{"formula": "YbFe6Ge6 (P6/mmm, HfFe6Ge6 type, Fe sublattice; Yb moments not ordered above 5 K)", "source": "measured", "magnetic order": "antiferromagnetic"}
{"formula": "CuO (tenorite)", "source": "measured", "magnetic order": "antiferromagnetic"}